Values from experiment

By experiment, one obtains for AgCl (collinear interstitialcy jumps, migration enthalpy, for Ag) an interstitial migration energy of 0.008 eV.
Measurements on Si (non-equilibrium interstitial impurity from ion implantation, for P) yield an interstitial migration energy of 0.34 eV.
Measurements on AgCl (Fm-3m, sodium chloride structure, for Ag) yield an interstitial migration energy of 0.15 eV.
Measurements on CaF2 (Fm-3m, fluorite, anion interstitial, well below Tc, for F) yield an interstitial migration energy of 0.8 eV.
Measurements on Pt (fcc, self-interstitial, for Pt) yield an interstitial migration energy of 0.063 eV.
Measurements on AgBr (non-collinear interstitialcy, for Ag) yield an interstitial migration energy of 0.28 eV.
Measurements on AgBr (collinear interstitialcy jump enthalpy, for Ag) yield an interstitial migration energy of 0.042 eV.
Measurements on AgCl (Fm-3m, rocksalt, jump types not distinguished, no Debye-Hückel correction, for Ag) yield an interstitial migration energy of 0.15 eV.
Measurements on Fe (Im-3m, α, carbon interstitial jumps, Snoek relaxation, for C) yield an interstitial migration energy of 0.87 eV.
By experiment, one obtains for Cu (free migration in recovery Stage Ie after electron irradiation, for Cu) an interstitial migration energy of 0.12 eV.
By experiment, one obtains for Fe (for C) an interstitial migration energy of 0.9 eV.
By experiment, one obtains for Pb (fcc, for Pb) an interstitial migration energy of 0.01 eV.
By experiment, one obtains for Si (positively charged interstitial, neutron-irradiated, phosphorus-doped, for Si, along [110], 402 K) an interstitial migration energy of 0.73 eV.
By experiment, one obtains for Si (for B, 175 to 195 K) an interstitial migration energy of 0.6 eV.
By experiment, one obtains for PbF2 (Fm-3m, β, for F) an interstitial migration energy of 0.7 eV.
By experiment, one obtains for Mo (bcc, for Mo) an interstitial migration energy of 0.055 eV.
Measurements on Si (approximate value, for O) yield an interstitial migration energy of 2.6 eV.
Measurements on BaF2 (non-collinear interstitialcy mechanism, for F) yield an interstitial migration energy of 0.76 eV.
Measurements on AgCl (for Ag) yield an interstitial migration energy of 0.14 eV.
By experiment, one obtains for BaF2 (Fm-3m, fluorite, for F) an interstitial migration energy of 0.8 eV.
By experiment, one obtains for Ge (for Ge) an interstitial migration energy of 0.2 eV.
Measurements on Si (non-equilibrium interstitial impurity from ion implantation, for B) yield an interstitial migration energy of 0.62 eV.
Measurements on W (Im-3m, bcc, self-interstitial, stage I after low-temperature irradiation, for W) yield an interstitial migration energy of 0.054 eV.
By experiment, one obtains for NaNO3 (for Na, 393 to 573 K) an interstitial migration energy of 0.94 eV.